Task: give the experimental result for FeSb2S4 (berthierite).
Answer: Vickers hardness 171 kgf/mm²

Q: What Vickers hardness has been measured for Cu2S (chalcocite, natural mineral, mean)?
A: 84 kgf/mm².

Task: give the experimental result for Fe80B20 (amorphous, metallic glass, 298 K).
Answer: Vickers hardness 1100 kgf/mm²

Task: give the experimental result for PbS (Fm-3m, galena, 100 g load, polished with gamma-alumina on lead lap).
Answer: Vickers hardness 76 kgf/mm²